Experiments find that Cu0.4Zn0.6 (γ, approximate, read from composition curve, 298 K) has a resistivity of 12 μΩ cm.
Experiment gives Pd0.9234Pt0.0766 (solid solution) a resistivity of 18.82 μΩ cm.
Experiments find that Fe (Im-3m, polycrystal, bcc, high-purity vacuum-melted iron, 297 K) has a resistivity of 10.13 μΩ cm.
Experiment gives Bi (R-3m, α, rhombohedral, 293 K) a resistivity of 120 μΩ cm.